Laboratory data

- Fe0.28TaS2: magnetic order (experimental) ferromagnetic
- Rh2MnPb (Fm-3m, L21): magnetic order (experimental) ferromagnetic
- ErCr6Al6 (I4/mmm, ThMn12 type): magnetic order (experimental) antiferromagnetic
- Fe2O3 (R-3c, hematite (α), weak ferromagnetism superposed above -15 C): magnetic order (experimental) antiferromagnetic
- Mn3Ga (I4/mmm, D0_22, noncollinear): magnetic order (experimental) ferrimagnetic
- LaCrO3 (perovskite, G type, parasitic ferromagnetism): magnetic order (experimental) antiferromagnetic
- Gd6Br7C2: magnetic order (experimental) antiferromagnetic
- Mn3Ge (tetragonal, Al3Ti type): magnetic order (experimental) ferrimagnetic
- La0.333Ca0.667MnO3 (charge-ordered superstructure): magnetic order (experimental) antiferromagnetic
- Nd0.5Sr0.5MnO3 (CE-type, charge-ordered; ferromagnetic metal at higher temperature): magnetic order (experimental) antiferromagnetic
- Mn3Ge (noncollinear inverse-triangular spin structure): magnetic order (experimental) antiferromagnetic
- CePt2In7 (polycrystal): magnetic order (experimental) antiferromagnetic
- YbVO3 (orthorhombic): magnetic order (experimental) antiferromagnetic
- CuBrLaNb2O7 (P4/mmm, collinear): magnetic order (experimental) antiferromagnetic
- CePtGa (Pnma, TiNiSi type): magnetic order (experimental) antiferromagnetic
- NdB6: magnetic order (experimental) antiferromagnetic